Experimental results

| formula | superconducting temperature [K], lab-measured |
|---|---|
| LaRh3B2 (hP6 (CaCu5 type)) | 2.82 |
| V2Hf0.5Zr0.5 | 10 |
| Bi2Sr2CaCu2O8 (Bi-2212) | 86 |
| Nb3Ge0.9Si0.1 (Pm-3n, film, A15) | 20.3 |
| Tl2Ba2Ca2Cu3O10 (Tl-2223, oxygen content 10+y) | 125 |
| Sn (β (white), bct) | 3.722 |
| YbBa2Cu3O7 (film, zero resistance, epitaxial on SrTiO3(100), no Ag) | 85 |
| Mo0.61Ru0.39 | 7.18 |
| La1.846Sr0.154CuO4 (optimally doped) | 37 |
| Ta0.155Nb0.155Ti0.23U0.23Hf0.23 (bcc, bulk transition, broadened by disorder; resistive onset higher) | 2.4 |
| Nd0.8Sr0.2OFeAs (approximate Sr content) | 13.5 |
| SmBa2Cu3O7 | 93.5 |
| LaRu4Sb12 (Im-3, filled skutterudite, Sb flux grown) | 3.58 |
| Er2Ba4Cu7O15 (R2-4-7 structure) | 89 |
| Be (hexagonal) | 0.026 |
| ErRh4B4 (upper critical temperature, re-entrant superconductor) | 8.7 |
| Ho0.01La0.99 | 5.2 |
| Ga (amorphous, amorphous or highly disordered) | 8.4 |
| Bi2Sr2CaCu2O8 | 89 |
| ReC (Fm-3m, NaCl type) | 3.4 |
| LuRu2 (P63/mmc, C14) | 0.86 |
| SmFeAsO0.85F0.15 (P4/nmm, polycrystal, ZrCuSiAs type, nominal composition, highest observed) | 43 |
| Ta5Mo30W10Re35Ru20 (tetragonal) | 6.2 |
| Pd2SnY | 4.92 |
| LaOs2 (Fd-3m, C15) | 8.9 |
| Er0.4Ho0.6Rh4B4 (upper transition of re-entrant superconductor) | 7.2 |
| Pb (film, highest value, enhanced by optimised thin-film deposition) | 7.7 |
| ErFeAsO0.95H0.05 (P4/nmm, ZrCuSiAs type) | 41 |
| HgBa2Ca2Cu3O8 (oxygen excess x) | 133 |
| Re3Ta2 (D8_b (FeCr type)) | 1.4 |
| Nb3Al (A15, wire reacted below 1000 C, Al content below stoichiometric) | 16 |
| TaN (ϵ) | 1.8 |